Reported measurements

Te (drift, 290 K) by measurement -> electron mobility 1170 cm²/(V s)